Laboratory data

Measurements on V (298 K) yield a density of 6.092 g/cm³.

Measurements on K2ReCl6 (298 K) yield a density of 3.34 g/cm³.

Measurements on Er2S3 (monoclinic, 298 K) yield a density of 6.07 g/cm³.

By experiment, one obtains for Pu (Im-3m, ε, bcc, 783 K) a density of 16.48 g/cm³.

By experiment, one obtains for LiLuF4 (I41/a, scheelite) a density of 6.19 g/cm³.

By experiment, one obtains for Na2SrGeS4 (trigonal, calculated from lattice parameters) a density of 2.998 g/cm³.

Measurements on Sn2P2Se6 (monoclinic) yield a density of 5.11 g/cm³.

By experiment, one obtains for Dy4S3(Si2O7) (tetragonal, calculated from X-ray cell) a density of 6.519 g/cm³.

By experiment, one obtains for SnO2 (P42/mnm) a density of 6.95 g/cm³.

By experiment, one obtains for CoSe (P63/mmc, B8) a density of 7.647 g/cm³.

Measurements on PbSO4 (Pnma, anglesite, 298 K) yield a density of 6.324 g/cm³.

By experiment, one obtains for KBrO3 a density of 3.3 g/cm³.

By experiment, one obtains for Ag2Se (P212121, orthorhombic, 473 K) a density of 8.019 g/cm³.

By experiment, one obtains for Zn (commercial purity, 298 K) a density of 7.14 g/cm³.

Measurements on La(BO2)3 (C2/c, monoclinic) yield a density of 4.18 g/cm³.

By experiment, one obtains for Bi2Te3 (298 K) a density of 7.73 g/cm³.

By experiment, one obtains for NaMnPO4 (Pnma, natrophilite, olivine type, calculated from X-ray cell) a density of 3.47 g/cm³.

Measurements on Cu2(UO2)3(OH)10(H2O)5 (roubaultite) yield a density of 5.02 g/cm³.

By experiment, one obtains for Ca10(PO4)6(OH)2 (ceramic, hydroxyapatite, sintered) a density of 3.156 g/cm³.

By experiment, one obtains for CaB6O10(H2O)4 (P21/c, nobleite) a density of 2.09 g/cm³.

By experiment, one obtains for FeTeO3(OH)(H2O) (sonoraite) a density of 3.95 g/cm³.

By experiment, one obtains for Na2CaSiO4 (isometric) a density of 2.79 g/cm³.

By experiment, one obtains for Sm3Fe0.5SnS7 (hexagonal, calculated from X-ray cell) a density of 5.331 g/cm³.

Measurements on Ag2S2O6(H2O)2 (orthorhombic) yield a density of 3.61 g/cm³.